By experiment, one obtains for Fe (α, impurity interstitial, for C) an interstitial migration energy of 0.86 eV.
Measurements on Mo (Im-3m, bcc, for Mo) yield an interstitial migration energy of 0.08 eV.
By experiment, one obtains for Al (fcc, for Al) an interstitial migration energy of 0.12 eV.
By experiment, one obtains for Pb (Fm-3m, fcc, self-interstitial, stage I after low-temperature irradiation, for Pb) an interstitial migration energy of 0.01 eV.
By experiment, one obtains for CaF2 (non-collinear interstitialcy mechanism, for F) an interstitial migration energy of 0.79 eV.